Q: What magnetic order has been measured for GdNiAl (Fe2P type)?
A: ferromagnetic.

Task: give the experimental result for Gd4Sb3.
Answer: magnetic order ferromagnetic

Task: give the experimental result for CeRuSiH (polycrystal).
Answer: magnetic order antiferromagnetic

Q: What magnetic order has been measured for Co(OH)2?
A: antiferromagnetic.

Task: give the experimental result for IrMnGa (F-43m, C1_b half-Heusler).
Answer: magnetic order antiferromagnetic

Q: What magnetic order has been measured for Nd2CuO4 (tetragonal)?
A: antiferromagnetic.

Task: give the experimental result for UIrGe (Pnma, TiNiSi type).
Answer: magnetic order antiferromagnetic

Q: What magnetic order has been measured for Ca2FeMoO6 (P21/c)?
A: ferrimagnetic.

Task: give the experimental result for Fe1.3Ti0.7O3 (ilmenohematite).
Answer: magnetic order ferrimagnetic

Task: give the experimental result for Y0.9Eu1.9Yb0.2Al1.1Fe3.9O12 (Ia-3d, garnet).
Answer: magnetic order ferrimagnetic

Task: give the experimental result for Tm2V2O7 (Fd-3m, pyrochlore).
Answer: magnetic order ferromagnetic

Q: What magnetic order has been measured for CuBrPb2Nb3O10 (P4/mmm)?
A: antiferromagnetic.

Task: give the experimental result for Cr0.9393Fe0.0553Mn0.0054 (bcc).
Answer: magnetic order antiferromagnetic

Task: give the experimental result for Y2.66Gd0.34Fe4.19Al0.67Mn0.09O12 (Ia-3d, ceramic, garnet).
Answer: magnetic order ferrimagnetic

Task: give the experimental result for CeNiBi2.
Answer: magnetic order antiferromagnetic

Q: What magnetic order has been measured for ErVO3 (perovskite, canted)?
A: antiferromagnetic.